formula, source, bond length [Å]
"SeZnO3 (Pnma, powder, orthorhombic perovskite, average of short bonds, for Se-O, 298 K)", measured, 1.8
"Sr (γ, bcc, for Sr-Sr, 887 K)", measured, 4.2